When Zn (P63/mmc, hcp (Mg type)) is measured, the elastic constant C44 is 39.6 GPa.
Researchers measured Ir (adiabatic, 298 K) and found that its elastic constant C44 is 270 GPa.
When NiAl is measured, the elastic constant C44 is 116.8 GPa.
When NaBr (Fm-3m, NaCl type, 298 K) is measured, the elastic constant C44 is 10.15 GPa.
Researchers measured AgCl (293 K) and found that its elastic constant C44 is 6.25 GPa.
Researchers measured Ge (Fd-3m, diamond, 300 K) and found that its elastic constant C44 is 67.7 GPa.
Researchers measured TeO2 (P41212, paratellurite) and found that its elastic constant C44 is 26.7 GPa.
Researchers measured AlAs (F-43m, zinc blende, 300 K) and found that its elastic constant C44 is 57.2 GPa.
When Ag (300 K) is measured, the elastic constant C44 is 46 GPa.
When Be is measured, the elastic constant C44 is 162.5 GPa.
Researchers measured KTaO3 and found that its elastic constant C44 is 107.1 GPa.
When NaNO2 (294 K) is measured, the elastic constant C44 is 12 GPa.
When Ta (Im-3m, bcc) is measured, the elastic constant C44 is 83 GPa.
When BeO is measured, the elastic constant C44 is 147.7 GPa.
Researchers measured Bi (298 K) and found that its elastic constant C44 is 10.84 GPa.
Researchers measured TeO2 (P41212, paratellurite) and found that its elastic constant C44 is 27 GPa.
When AlAs is measured, the elastic constant C44 is 59 GPa.
When MgAl2O4 (Fd-3m, spinel, natural crystal, adiabatic, before heat treatment, 298 K) is measured, the elastic constant C44 is 156.6 GPa.
Researchers measured AlN (P63mc, wurtzite, 300 K) and found that its elastic constant C44 is 120 GPa.
Researchers measured K (extrapolated to 0 K, 0 K) and found that its elastic constant C44 is 2.86 GPa.
Researchers measured SiO2 (β, hexagonal, adiabatic, high-temperature phase) and found that its elastic constant C44 is 36 GPa.
Researchers measured Al (adiabatic, 0 K) and found that its elastic constant C44 is 31.6 GPa.
When NH4H2PO4 (tetragonal) is measured, the elastic constant C44 is 8.5 GPa.
When K (295 K) is measured, the elastic constant C44 is 1.88 GPa.
Researchers measured Ti0.615V0.385 (β) and found that its elastic constant C44 is 40.95 GPa.
When Zr (P63/mmc, hcp, 1073 K) is measured, the elastic constant C44 is 22 GPa.
When U (orthorhombic, 293 K) is measured, the elastic constant C44 is 124.79 GPa.
Researchers measured K0.47Na0.53NbO3 (constant field, poled along pseudocubic [001]) and found that its elastic constant C44 is 77 GPa.
When Li2B4O7 (298 K) is measured, the elastic constant C44 is 57.8 GPa.
Researchers measured Gd2(MoO4)3 and found that its elastic constant C44 is 25.2 GPa.
Researchers measured RbF (300 K) and found that its elastic constant C44 is 9.25 GPa.
When Cu0.9519Al0.0481 is measured, the elastic constant C44 is 74.9 GPa.